| compound | static permittivity, experimental |
|---|---|
| NaNO2 (orthorhombic, along c) | 7.8 |
| Ca0.75Sm0.25Ti0.75Al0.25O3 (ceramic, at microwave frequency) | 51 |
| PbMg0.2167Nb0.4333Ti0.35O3 (ceramic, poled, parallel to polar axis, constant stress) | 3640 |
| BeO (ceramic, at 10 GHz, 99.5% beryllia) | 6.6 |